Measured properties

When LaIn3 (Pm-3m, L1_2) is measured, the superconducting temperature is 0.71 K.
When Nb3Al0.9Cu0.1 (Pm-3n, A15) is measured, the superconducting temperature is 19 K.
Researchers measured Na1.5Ba6Si46 (Pm-3n, type I clathrate) and found that its superconducting temperature is 2.6 K.
Researchers measured Cd (crystalline element) and found that its superconducting temperature is 0.52 K.
When CuBa2Ca3Cu4O10 (Cu-1234, synthesised under high pressure, oxygen excess O10+delta) is measured, the superconducting temperature is 117 K.
When Cs0.32WO3 (hexagonal tungsten bronze, onset) is measured, the superconducting temperature is 1.12 K.
Researchers measured Cd (nominal value) and found that its superconducting temperature is 0.52 K.
Researchers measured Nb0.5Zr0.5 and found that its superconducting temperature is 9.7 K.
Researchers measured Sn (white tin) and found that its superconducting temperature is 3.69 K.
When Bi2Sr2CaCu2O8 (Bi2212, varies with oxygen content) is measured, the superconducting temperature is 92 K.
When NbB2.5 (non-stoichiometric) is measured, the superconducting temperature is 6.3 K.
When Ti0.79Mo0.21 (β) is measured, the superconducting temperature is 4 K.
When Nb3Pt (Pm-3n, A15) is measured, the superconducting temperature is 10.9 K.
Researchers measured Ga5V2 (Mn2Hg5 type) and found that its superconducting temperature is 3.55 K.
Researchers measured Nb3Ge and found that its superconducting temperature is 22.4 K.
When Y0.9Ge0.1C1.35 (I-43d, D5_c) is measured, the superconducting temperature is 10.6 K.